{"formula": "SF6", "source": "experimental", "melting point [°C]": -51}
{"formula": "AlNbO4", "source": "experimental", "melting point [°C]": 1549}
{"formula": "MoO2Cl2", "source": "experimental", "melting point [°C]": 170}
{"formula": "Y2C3", "source": "experimental", "melting point [°C]": 1800}
{"formula": "SbCl3", "source": "experimental", "melting point [°C]": 72.5}
{"formula": "Rb2S3", "source": "experimental", "melting point [°C]": 213}
{"formula": "Co3Si", "source": "experimental", "melting point [°C]": 1215}
{"formula": "NbSn2 (incongruent, peritectic)", "source": "experimental", "melting point [°C]": 840}
{"formula": "Cs3ThCl7", "source": "experimental", "melting point [°C]": 720}
{"formula": "NaCl", "source": "experimental", "melting point [°C]": 798}
{"formula": "Ni(ClO4)2(H2O)6", "source": "experimental", "melting point [°C]": 200}
{"formula": "AuCu (disordered fcc, 18K alloy, 25 wt% Cu)", "source": "experimental", "melting point [°C]": 910}
{"formula": "Li2CO3 (approximate)", "source": "experimental", "melting point [°C]": 730}
{"formula": "MgCl2(H2O)6", "source": "experimental", "melting point [°C]": 117}
{"formula": "P4S3", "source": "experimental", "melting point [°C]": 174}
{"formula": "CaO (adopted intermediate of three solar-furnace measurements, uncertainty 50 K)", "source": "experimental", "melting point [°C]": 2927}
{"formula": "NbO", "source": "experimental", "melting point [°C]": 1945}
{"formula": "VOCl3", "source": "experimental", "melting point [°C]": -78}
{"formula": "HfB2 (hexagonal)", "source": "experimental", "melting point [°C]": 3380}
{"formula": "Al3Ni (Pnma)", "source": "experimental", "melting point [°C]": 854}
{"formula": "UO2 (fcc cubic)", "source": "experimental", "melting point [°C]": 2800}
{"formula": "CrSi", "source": "experimental", "melting point [°C]": 1450}
{"formula": "KSn3Cl7", "source": "experimental", "melting point [°C]": 218}
{"formula": "Ag0.597Pd0.403 (40 wt% Pd)", "source": "experimental", "melting point [°C]": 1225}
{"formula": "B18H22 (normal isomer, not iso-B18H22)", "source": "experimental", "melting point [°C]": 178.5}
{"formula": "GaAs (approximate)", "source": "experimental", "melting point [°C]": 1250}
{"formula": "FeB", "source": "experimental", "melting point [°C]": 1590}
{"formula": "TaB2 (P6/mmm)", "source": "experimental", "melting point [°C]": 3200}
{"formula": "Cl2O (solid, triple point)", "source": "experimental", "melting point [°C]": -116}
{"formula": "Ca3Al2O6", "source": "experimental", "melting point [°C]": 1535}
{"formula": "Ne (solid)", "source": "experimental", "melting point [°C]": -249}
{"formula": "ZrRh (congruent)", "source": "experimental", "melting point [°C]": 1935}